{"formula": "Nd0.85K0.15MnO3 (Pnma, film, direct allowed, optical transmission, 298 K)", "source": "measured", "optical gap [eV]": 1.65}
{"formula": "WO3 (film, sputtered at -150 V substrate bias, weakly crystalline, (alpha h nu)^2 extrapolation, optical transmittance)", "source": "measured", "optical gap [eV]": 2.69}
{"formula": "AlN (film, doped with 8% O, direct edge analysis, VUV optical absorption)", "source": "measured", "optical gap [eV]": 5.8}
{"formula": "TiO2 (P42/mnm, film, rutile, nanorod film, UV-vis Tauc plot)", "source": "measured", "optical gap [eV]": 3.12}
{"formula": "ZnO (P63mc, film, wurtzite, direct, doped 0.4 at.% Er, sputtered at 500 C, optical absorption)", "source": "measured", "optical gap [eV]": 3.3}
{"formula": "CdGa2S4 (I-4, defect chalcopyrite, indirect, E parallel to c, polarized absorption, along c)", "source": "measured", "optical gap [eV]": 3.05}
{"formula": "PbTe (approximate transmission edge)", "source": "measured", "optical gap [eV]": 0.33}
{"formula": "RbF (band gap or two-photon absorption threshold)", "source": "measured", "optical gap [eV]": 10.4}
{"formula": "As2Te3 (amorphous, liquid quenched, 300 K)", "source": "measured", "optical gap [eV]": 0.83}
{"formula": "ZrS3 (optical absorption)", "source": "measured", "optical gap [eV]": 2.17}
{"formula": "Cu2O (powder, UV-Vis diffuse reflectance)", "source": "measured", "optical gap [eV]": 2.17}
{"formula": "CuFeS2 (I-42d, chalcopyrite, optical absorption)", "source": "measured", "optical gap [eV]": 0.53}
{"formula": "Ti4O7 (low-temperature phase, approximate, optical absorption onset)", "source": "measured", "optical gap [eV]": 0.25}
{"formula": "In2O3 (film, direct, Zn-doped, 6 at.% Zn/In in solution, Tauc plot)", "source": "measured", "optical gap [eV]": 3.32}
{"formula": "GaAs (approximate, 298 K)", "source": "measured", "optical gap [eV]": 1.45}
{"formula": "Si (amorphous, film, hydrogenated a-Si:H, p-type boron-doped, 1.0% dopant gas, Tauc extrapolation)", "source": "measured", "optical gap [eV]": 1.8}